According to lab measurements, C (graphite (hexagonal)) has an elastic constant C66 of 440 GPa. According to lab measurements, Sn (tetragonal) has an elastic constant C66 of 22.65 GPa. According to lab measurements, Ga (orthorhombic) has an elastic constant C66 of 40 GPa. According to lab measurements, NH4H2PO4 has an elastic constant C66 of 6.08 GPa. According to lab measurements, Fe2SiO4 (fayalite, average of four dynamical data sets, 298 K) has an elastic constant C66 of 57 GPa. In the laboratory, Mg (P63/mmc, hcp, 80 K) shows an elastic constant C66 of 18.58 GPa. According to lab measurements, SbSI (paraelectric phase I, listed as constant-D stiffness, paraelectric phase, 295 K) has an elastic constant C66 of 6 GPa. In the laboratory, Ni2SiO4 (olivine, 298 K) shows an elastic constant C66 of 78 GPa.